Laboratory data

[measured] Al2O3 (isotropic average from single-crystal moduli, 1300 K): shear modulus = 139.7 GPa
[measured] Al (99.6% pure, annealed): shear modulus = 26.48 GPa
[measured] Au (polycrystal, annealed, commercial purity): shear modulus = 26 GPa
[measured] Zr (298 K): shear modulus = 35.2 GPa